TlFeI3 (Pnma, orthorhombic) by measurement -> magnetic order antiferromagnetic
CrAs (MnP type) by measurement -> magnetic order antiferromagnetic
NaFeAs (collinear stripe spin-density wave) by measurement -> magnetic order antiferromagnetic
U0.85Th0.15Sb by measurement -> magnetic order antiferromagnetic
KCoF3 (tetragonal perovskite) by measurement -> magnetic order antiferromagnetic
NdBi by measurement -> magnetic order antiferromagnetic
CuCr2O4 (tetragonal spinel (c/a < 1), Yafet-Kittel canted) by measurement -> magnetic order ferrimagnetic
KCuF3 (perovskite) by measurement -> magnetic order antiferromagnetic
SmFe4Sb12 (Im-3, filled skutterudite) by measurement -> magnetic order ferromagnetic
Nd2Sn2O7 (Fd-3m, pyrochlore) by measurement -> magnetic order antiferromagnetic
BaFe2As2 (collinear stripe spin-density wave) by measurement -> magnetic order antiferromagnetic
Ce (β, metastable phase) by measurement -> magnetic order antiferromagnetic
La2NiO4 (Cmce, powder, orthorhombic Cmca) by measurement -> magnetic order antiferromagnetic
Gd2Fe14B (collinear) by measurement -> magnetic order ferrimagnetic
CrTe2 (2D thin layers) by measurement -> magnetic order ferromagnetic
Tl0.5Pb0.5Sr2YCu2O7 (1212) by measurement -> magnetic order antiferromagnetic